Reported measurements

## Mn4N (L'1)
Measured results
unit cell: a = 3.85 Å

## PaO (Fm-3m, rock-salt)
Measured results
unit cell: a = 4.96 Å

## SmO(OH) (monoclinic)
Measured results
unit cell: a = 6.13 Å, b = 3.77 Å, c = 4.36 Å

## K0.001Na0.064Ca0.753Mg0.792Mn0.006Fe0.263Ti0.035Al0.385Si1.731O6 (augite)
Measured results
unit cell: a = 9.707 Å, b = 8.858 Å, c = 5.274 Å

## Pb2GeS4 (α, monoclinic)
Measured results
unit cell: c = 10.91 Å

## CaTl3 (Pm-3m, L1_2)
Measured results
unit cell: a = 4.79 Å

## CeAl2 (Fd-3m, MgCu2 (C15) type)
Measured results
unit cell: a = 8.11 Å

## HgBa2Ca2Cu3O8 (tetragonal Hg-1223)
Measured results
unit cell: a = 3.85 Å, c = 15.78 Å

## HgCr2Se4 (Fd-3m, spinel)
Measured results
unit cell: a = 10.743 Å

## Pr41(Mn4B4)35 (P42212, 298 K)
Measured results
unit cell: a = 7.183 Å

## Ga2PbGeS6 (orthorhombic)
Measured results
unit cell: c = 11.593 Å

## DyMn2O5 (298 K)
Measured results
unit cell: b = 8.555 Å

## NdCu2Si2 (I4/mmm, powder, ThCr2Si2 type, 300 K)
Measured results
unit cell: a = 4.064 Å, c = 9.932 Å

## Sr4V3O8 (powder, tetragonal cell, oxygen-deficient (O content 7.5-8.0), approximate subcell ignoring superstructure along a)
Measured results
unit cell: a = 3.8 Å, c = 14.5 Å

## Mo (99.9935% purity, 298 K)
Measured results
unit cell: a = 3.147 Å

## Ir3Si2
Measured results
unit cell: a = 3.96 Å, c = 5.12 Å

## CuTh2 (I4/mcm, C16)
Measured results
unit cell: a = 7.28 Å, c = 5.75 Å

## SiO2 (P3121, powder, α-quartz, 296 K)
Measured results
unit cell: a = 4.914 Å, c = 5.406 Å

## V2O3 (R-3c, corundum)
Measured results
unit cell: a = 4.955 Å

## Pb0.5U0.5F3 (DO6, small cell, a smaller by sqrt(3))
Measured results
unit cell: a = 4.19 Å, c = 7.35 Å

## CaCO3 (powder, vaterite, precipitated at 80 C, no additive)
Measured results
unit cell: a = 4.127 Å, c = 8.465 Å

## PdCd (P4/mmm, L1_0)
Measured results
unit cell: a = 4.282 Å, c = 3.631 Å

## NaMg3Al6B3Si6O27(OH)4 (dravite, tourmaline type)
Measured results
unit cell: a = 15.942 Å, c = 7.224 Å

## Mn2TiO4 (Fd-3m, ceramic, cubic spinel, as sintered)
Measured results
unit cell: a = 8.68 Å

## Si3N4 (α, 298 K)
Measured results
unit cell: a = 7.748 Å, c = 5.618 Å

## MgTiO3 (R-3, geikielite)
Measured results
unit cell: a = 5.086 Å

## Tl2Cu3FeSe4 (bukovite)
Measured results
unit cell: a = 3.976 Å, c = 13.7 Å

## Er2Fe3Si5 (P4/mnc, Sc2Fe3Si5 type)
Measured results
unit cell: a = 10.385 Å, c = 5.425 Å

## ErSCl (FeOCl type)
Measured results
unit cell: a = 5.26 Å, b = 3.974 Å, c = 7.44 Å

## LiAlSi2O6 (high-quartz type)
Measured results
unit cell: a = 5.212 Å, c = 5.457 Å

## PbNbS3 (orthorhombic)
Measured results
unit cell: b = 5.79 Å

## AcF3 (P-3c1, powder, LaF3 type, along c)
Measured results
unit cell: c = 7.55 Å